Sr0.7Nd0.3Al0.35Ta0.35Ga0.3O3 (cubic perovskite) by measurement -> unit cell a = 3.887 Å
K6HgS4 (hexagonal) by measurement -> unit cell a = 9.985 Å, c = 7.652 Å
BaAl2Si3O10(H2O)4 (edingtonite, orthorhombic, natural mineral, Staré Ransko, minor Na, K, Mg) by measurement -> unit cell a = 9.524 Å, b = 9.62 Å, c = 6.5 Å
ThS2 (powder, PbCl2 type) by measurement -> unit cell a = 4.268 Å
Pr3In2Au3 (P-62m, powder, Fe2P type) by measurement -> unit cell a = 7.735 Å, c = 4.137 Å
Bi38O42(SO4)15 (leguernite) by measurement -> unit cell a = 11.249 Å, b = 5.657 Å, c = 11.914 Å
GaSbO4 (tetragonal) by measurement -> unit cell a = 4.599 Å, c = 3.036 Å
Sr(Ca0.5U0.5)O3 (orthorhombic perovskite) by measurement -> unit cell a = 6.06 Å, b = 8.46 Å, c = 5.93 Å